Laboratory data

Ca2FeAlO5 (brownmillerite, average over seven oxygen neighbours, for Ca-O) by measurement -> bond length 2.461 Å
TiO2 (P42/mnm, C4, shortest metal-metal distance, not metal-oxygen, for Ti-Ti) by measurement -> bond length 2.96 Å
MgSiO3 (powder, perovskite type, average over polyhedron, for Mg-O) by measurement -> bond length 2.2 Å
H2O (ice VII, average hydrogen-bond length, for O-O, 110 K) by measurement -> bond length 2.95 Å
Sc3CoC4 (for C-C) by measurement -> bond length 1.4539 Å
Mg2SiO4 (Fd-3m, spinel, average Si-O distance, for Si-O) by measurement -> bond length 1.66 Å
WO3 (shorter of the listed distances for this pair, for W-O) by measurement -> bond length 1.72 Å
Y2O3 (powder, around Eu3+ dopant in bulk material, average, for Eu-O) by measurement -> bond length 2.35 Å